Laboratory data

Researchers measured Fe80B20 (amorphous, 4.2 K) and found that its saturation magnetostriction is 48 10⁻⁶.
Researchers measured Y3Fe4.25Al0.75O12 (along [111], 77 K) and found that its saturation magnetostriction is -4.8 10⁻⁶.
Researchers measured Fe0.83Ga0.17 (along [111]) and found that its saturation magnetostriction is -12 10⁻⁶.
Researchers measured Fe2O3 (polycrystal, maghemite (gamma)) and found that its saturation magnetostriction is -8.9 10⁻⁶.
When Fe83Ga17 (polycrystal, parallel minus perpendicular strain (3/2 lambda_s), textured rolled sheet, argon annealed 1200 C) is measured, the saturation magnetostriction is 179.8 10⁻⁶.
Researchers measured Fe0.844V0.156 (along [111], 298 K) and found that its saturation magnetostriction is -10 10⁻⁶.
Researchers measured Fe0.5Co0.5 (annealed, approximate value, along [100]) and found that its saturation magnetostriction is 150 10⁻⁶.
When Fe3O4 (Fd-3m, spinel, along [100]) is measured, the saturation magnetostriction is -20 10⁻⁶.